Laboratory data

Measurements on RbCl yield a melting point of 730 °C.
Measurements on K3YF6 (α) yield a melting point of 980 °C.
Measurements on Bi (Bi I (rhombohedral)) yield a melting point of 271.3 °C.
By experiment, one obtains for ZrC a melting point of 3500 °C.
By experiment, one obtains for SeBr4 a melting point of 123 °C.
Measurements on Si yield a melting point of 1409 °C.
Measurements on (N2H5)2SO4 yield a melting point of 85 °C.
Measurements on SiO yield a melting point of 1710 °C.
Measurements on H2TiCl6 yield a melting point of -30.8 °C.
Measurements on Ni (commercial purity, approximate) yield a melting point of 1440 °C.
By experiment, one obtains for Si (Fd-3m, diamond) a melting point of 1423 °C.
Measurements on RhSi (high-temperature phase) yield a melting point of 1450 °C.
Measurements on Nb2O5 yield a melting point of 1486 °C.
By experiment, one obtains for Ca3SiO5 (alite) a melting point of 2070 °C.
Measurements on Cl2O7 (solid) yield a melting point of -91.5 °C.
Measurements on Fe (bcc, approximate) yield a melting point of 1530 °C.
By experiment, one obtains for MgWO4 a melting point of 1410 °C.
Measurements on UN (Fm-3m, NaCl type) yield a melting point of 2800 °C.
By experiment, one obtains for Pt0.892Rh0.108 a melting point of 1823 °C.
Measurements on Yb (γ, bcc) yield a melting point of 819 °C.
Measurements on GaAs (cubic) yield a melting point of 1240 °C.
By experiment, one obtains for ScAlMgO4 (hexagonal) a melting point of 1900 °C.
Measurements on LaI3 (orthorhombic) yield a melting point of 766 °C.
By experiment, one obtains for K4CdCl6 (α, incongruent) a melting point of 462 °C.
Measurements on NbC (cubic) yield a melting point of 3480 °C.
Measurements on RbCr(SO4)2(H2O)12 (cubic) yield a melting point of 107 °C.
Measurements on GaSb yield a melting point of 711 °C.
Measurements on PbBi4Se7 (incongruent) yield a melting point of 705 °C.
Measurements on Rb (Im-3m, bcc) yield a melting point of 38.8 °C.
By experiment, one obtains for Ag2SnAs6Se12 (trigonal, congruent) a melting point of 417 °C.
Measurements on CoSi (cubic) yield a melting point of 1460 °C.
Measurements on Ag3I(NO3)2 yield a melting point of 119 °C.